Laboratory data

By experiment, one obtains for KNO3 (at 589 nm, middle principal value) a refractive index of 1.5056.

By experiment, one obtains for Zn4Si2O7(OH)2(H2O) (at 589 nm, hemimorphite (calamine), least principal value, 298 K) a refractive index of 1.614.

Measurements on Mg(OH)2 (at 589 nm, brucite, in the basal plane) yield a refractive index of 1.57.

Measurements on KTaO3 yield a refractive index of 2.216.

Measurements on BaSO4 (at 589 nm, barite, greatest principal value) yield a refractive index of 1.648.

Measurements on Ge (Fd-3m, at 1870 nm, diamond, approximate, near band-gap wavelength) yield a refractive index of 4.

By experiment, one obtains for K2(UO2)2(VO4)2(H2O)3 (at 589 nm, carnotite, least principal value) a refractive index of 1.75.

By experiment, one obtains for HIO3 (at 400 nm, α, least principal value, 293 K) a refractive index of 1.9086.

Measurements on PbO (at 589 nm, litharge, greatest principal value) yield a refractive index of 2.665.

Measurements on K2PtCl4 (at 589 nm, along c) yield a refractive index of 1.553.

Measurements on LiYF4 (in the basal plane) yield a refractive index of 1.45.

Measurements on Be3Al2Si6O18 (at 589 nm, beryl, natural red variety (bixbite), in the basal plane) yield a refractive index of 1.576.

Measurements on LaO(OH) (at 589 nm, middle principal value) yield a refractive index of 1.798.

Measurements on Mg(OH)2 (at 589 nm, brucite, in the basal plane) yield a refractive index of 1.559.

By experiment, one obtains for KGaGe3O8 (at 589 nm, greatest principal value) a refractive index of 1.628.

By experiment, one obtains for C (at 435.8 nm, diamond) a refractive index of 2.448.

Measurements on Pb2CO3Cl2 (at 589 nm, phosgenite, anisotropic crystal) yield a refractive index of 2.12.

Measurements on AlN (film, at 633 nm) yield a refractive index of 2.15.

Measurements on Al2O3 (R-3c, at 405 nm, sapphire, in the basal plane, 298 K) yield a refractive index of 1.786.

Measurements on Al4Ta3O13(OH) (at 589 nm, simpsonite) yield a refractive index of 2.04.

By experiment, one obtains for KBr (extrapolated to infinite wavelength) a refractive index of 1.537.

By experiment, one obtains for Fe1.6Mg0.4SiO4 (at 589 nm, greatest principal value) a refractive index of 1.834.

By experiment, one obtains for B (film, at 1600 nm, vacuum evaporated, 0.285 um thick) a refractive index of 3.1.

By experiment, one obtains for HIO3 (at 580 nm, α, greatest principal value, 293 K) a refractive index of 1.996.